{"formula": "Y2O3 (298 K)", "source": "experimental", "heat capacity [J/(mol K)]": 103}